According to lab measurements, TiB2 (P6/mmm, AlB2 type) has a linear thermal expansion coefficient of 5.5 10⁻⁶/K.
In the laboratory, Hf (293 to 698 K) shows a linear thermal expansion coefficient of 5.93 10⁻⁶/K.
According to lab measurements, Zr2Be17 (mean, 80-1800 F, 300 to 1255 K) has a linear thermal expansion coefficient of 13.5 10⁻⁶/K.
According to lab measurements, SiC (ceramic, commercial grade SC-201, 313 to 673 K) has a linear thermal expansion coefficient of 3.6 10⁻⁶/K.
According to lab measurements, ZnTe (F-43m, zinc blende) has a linear thermal expansion coefficient of 8.3 10⁻⁶/K.
In the laboratory, NbO2 (P42/mnm, rutile, along c, 1173 K) shows a linear thermal expansion coefficient of 24.5 10⁻⁶/K.
According to lab measurements, LaNb0.8Ta0.2O4 (I41/a, scheelite, from unit cell expansion, 943 to 1273 K) has a linear thermal expansion coefficient of 9.1 10⁻⁶/K.
In the laboratory, C (graphite, along a, 273 to 1273 K) shows a linear thermal expansion coefficient of 1 10⁻⁶/K.
In the laboratory, CaF2 shows a linear thermal expansion coefficient of 19.6 10⁻⁶/K.
In the laboratory, Bi0.84Sb0.16 (well-annealed alloy, 10 wt% Sb, provisional, 400 K) shows a linear thermal expansion coefficient of 11.7 10⁻⁶/K.
In the laboratory, LiCl (223 K) shows a linear thermal expansion coefficient of 40.1 10⁻⁶/K.
In the laboratory, ZrO2 (ceramic, high temperature, printed as at 1260 K) shows a linear thermal expansion coefficient of 9.8 10⁻⁶/K.